Laboratory data

GaFeO3 (Pna21, orthorhombic, Fe/Ga site disorder) | measured | magnetic order ferrimagnetic
Dy2O3 (cubic (C)) | measured | magnetic order antiferromagnetic
La0.6Sr0.4MnO2.98 (ceramic, 10 K) | measured | magnetic order ferromagnetic
Eu0.75Ca0.25Fe2As2 (I4/mmm, ThCr2Si2 type, Eu2+ moments, for Eu) | measured | magnetic order antiferromagnetic